Measured properties

Experiments find that Si (doubly negative charge state VV(=), for divacancy) has a defect level below the conduction band of 0.23 eV. Experiment gives Ge (deep level of multiply occupiable impurity, for Fe) a defect level below the conduction band of 0.27 eV. Experiments find that C (Fd-3m, diamond, deep donor, substitutional, thermal ionization energy, type Ib, for N) has a defect level below the conduction band of 1.7 eV. Experiment gives Si (acceptor, substitutional, one of two acceptor levels, for Co) a defect level below the conduction band of 0.217 eV.